Measured properties

SiO2 (coesite, to stishovite, 1273 K) | experimental | transition pressure 95 kbar
Te (semiconductor to metallic form, approximate) | experimental | transition pressure 40 kbar
Mg2SiO4 (forsterite, onset under shock loading (Hugoniot), to dense phase resembling mixed oxides, approximate) | experimental | transition pressure 280 kbar
Ag2HgI4 (β, first transition, from the ambient β phase, 298 K) | experimental | transition pressure 6.1 kbar
NH4Cl (disordered, to ordered phase, 298 K) | experimental | transition pressure 10 kbar
HgI2 (red, to yellow high-pressure phase, 298 K) | experimental | transition pressure 13 kbar